Values from experiment

Experiment gives CeAu1.5Ga2.5 (P4/nmm, CaBe2Ge2 type) a unit cell of a = 4.349 Å, c = 10.671 Å. Experiments find that KH (Fm-3m, NaCl type) has a unit cell of a = 5.704 Å. Experiment gives Fe1.6Ga1.4O4 (Fd-3m, spinel) a unit cell of a = 8.366 Å. Experiment gives MnO2 (ramsdellite) a unit cell of a = 9.371 Å, c = 4.47 Å. Experiments find that H2Ta2O6(H2O) (Fd-3m, cubic) has a unit cell of a = 10.58 Å. Experiment gives LiZnNbO4 (tetragonally distorted spinel) a unit cell of a = 6.082 Å. Experiment gives SiP (orthorhombic) a unit cell of a = 3.512 Å, b = 20.488 Å, c = 13.607 Å. Experiments find that SnTe (Fm-3m, B1) has a unit cell of a = 6.315 Å. Experiment gives YBa2Cu3O7 (film, 123, on (100) SrTiO3, oxygen content not determined) a unit cell of a = 3.832 Å, c = 11.67 Å. Experiment gives LaPd3S4 (Pm-3n, powder, NaPt3O4 type) a unit cell of a = 6.74 Å. Experiments find that Nb3Si (Pm-3n, A15, metastable, made by explosive compression) has a unit cell of a = 5.12 Å. Experiments find that Cu2TiZn (Pm-3m, CsCl (B2) type) has a unit cell of a = 2.95 Å. Experiment gives SeOF2 (orthorhombic, 238 K) a unit cell of a = 5.65 Å, b = 7.46 Å, c = 6.24 Å. Experiment gives TiO2 (orthorhombic) a unit cell of a = 9.189 Å, b = 5.451 Å, c = 5.15 Å. Experiments find that PrFe4Sb12 (Im-3, filled skutterudite) has a unit cell of a = 9.136 Å. Experiment gives LiH3(SeO3)2 (298 K) a unit cell of a = 6.255 Å, b = 7.882 Å, c = 5.434 Å.